Li7Sn2 (4i site, for Sn, 298 K) was studied experimentally, and its quadrupole splitting equals 0.4 mm/s.
As measured, Cr2Te3O9 (for Te, 80 K) is found to have a quadrupole splitting of 6.25 mm/s.
CuFe6(PO4)4(OH)8(H2O)4 (chalcosiderite, Fe3+, M1,2 site, 62% area, natural mineral, for Fe, 298 K) was studied experimentally, and its quadrupole splitting equals 1.09 mm/s.
As measured, Fe2O3 (R-3c, hematite, magnetic sextet; natural, in claystone, 1.1 m depth, for Fe) is found to have a quadrupole splitting of 0.22 mm/s.
As measured, Gd2(SO4)3(H2O)8 (nuclear ground state splitting, 86.5 keV line, for Gd, 4.2 K) is found to have a quadrupole splitting of 1.78 mm/s.
As measured, FeOOH (γ, lepidocrocite, for Fe) is found to have a quadrupole splitting of 0.55 mm/s.
As measured, Fe0.95O (wüstite, octahedral Fe2+, 43% component, model-dependent fit, for Fe, 298 K) is found to have a quadrupole splitting of 0.22 mm/s.
As measured, FeNb0.8W0.2O4 (Fe3+ doublet, for Fe, 300 K) is found to have a quadrupole splitting of 0.46 mm/s.
CsFeF3 (first of two Fe sites, for Fe, 298 K) was studied experimentally, and its quadrupole splitting equals 1.55 mm/s.
As measured, FeS2 (pyrite, natural mineral in paleosol, for Fe) is found to have a quadrupole splitting of 0.64 mm/s.
Sn2F6 (α, Sn(IV) site, for Sn) was studied experimentally, and its quadrupole splitting equals 0.68 mm/s.
Tb1.156Fe4B4 (for Fe, 300 K) was studied experimentally, and its quadrupole splitting equals 0.528 mm/s.